SiO2 (amorphous, silica glass, 823 K) | measured | linear thermal expansion coefficient 0.5 10⁻⁶/K